Measured properties

In the laboratory, Si (for Ru, 1373 K) shows a diffusion coefficient of 5e-06 cm²/s.
According to lab measurements, Ge (approximate value, for Ge, 823 K) has a diffusion coefficient of 2e-18 cm²/s.
According to lab measurements, La2Ni0.25Cu0.75O4 (K2NiF4 type, tracer D*, oxygen-excess (4+delta), for O, 973 K) has a diffusion coefficient of 2e-08 cm²/s.
According to lab measurements, Si (for Zn, 1429 K) has a diffusion coefficient of 2e-07 cm²/s.
According to lab measurements, Cr (polycrystal, bcc, volume diffusion part, grain boundary part subtracted, for Cr, 2058 K) has a diffusion coefficient of 3.67e-09 cm²/s.
In the laboratory, GaN (Mg+N implanted, 1000 C pre-anneal then gyrotron, at Matano plane, for Mg, 1773 K) shows a diffusion coefficient of 4.3e-13 cm²/s.
In the laboratory, Al (at 0.90 of melting temperature, for Al) shows a diffusion coefficient of 2.1e-09 cm²/s.
According to lab measurements, Fe (fcc, for Ni, 1173 K) has a diffusion coefficient of 2e-13 cm²/s.
According to lab measurements, Ca0.6Y0.4F2.4 (CaF2 doped with 40% YF3, for Ca, 1373 K) has a diffusion coefficient of 1.6e-09 cm²/s.
In the laboratory, Si (for Sn, 1429 K) shows a diffusion coefficient of 2e-14 cm²/s.
In the laboratory, Si (for Co, 1073 K) shows a diffusion coefficient of 8e-06 cm²/s.
According to lab measurements, La0.5Sr0.5MnO3 (tracer, oxygen-deficient (3-delta), pO2 70 kPa, for O, 973 K) has a diffusion coefficient of 2e-15 cm²/s.
In the laboratory, Fe (bcc, for C, 773 K) shows a diffusion coefficient of 4e-08 cm²/s.
According to lab measurements, Ni (for H2, 438 K) has a diffusion coefficient of 1.05e-07 cm²/s.
According to lab measurements, Pb (starting concentration 0.26 at% Mg, for Mg, 543 K) has a diffusion coefficient of 9.4e-10 cm²/s.
In the laboratory, Fe (γ, 0-2.0 at% Si, for Si, 1566 K) shows a diffusion coefficient of 1.7e-09 cm²/s.
In the laboratory, Fe (Im-3m, α (bcc), for H, 1073 K) shows a diffusion coefficient of 0.00027 cm²/s.
According to lab measurements, Si (for Ni, 1423 K) has a diffusion coefficient of 4.33e-05 cm²/s.
In the laboratory, Co (polycrystal, ferromagnetic range, for V, 1273 K) shows a diffusion coefficient of 3.41e-12 cm²/s.
According to lab measurements, GaAs (Al-Ga interdiffusion in annealed AlAs/GaAs multilayer, for Al, 1373 K) has a diffusion coefficient of 1.93e-15 cm²/s.
According to lab measurements, CoO (chemical diffusion coefficient, undoped, pO2 0.21 atm, for Co, 1373 K) has a diffusion coefficient of 2.08e-06 cm²/s.
In the laboratory, CoO (chemical diffusion coefficient, undoped, pO2 10^-2.5 atm, for Co, 1573 K) shows a diffusion coefficient of 4.74e-06 cm²/s.
According to lab measurements, La0.6Sr0.4Fe0.8Co0.2O3 (ceramic, tracer, bulk lattice component, for O, 703 K) has a diffusion coefficient of 7e-13 cm²/s.
According to lab measurements, PbS (for Ni, 800 K) has a diffusion coefficient of 2e-05 cm²/s.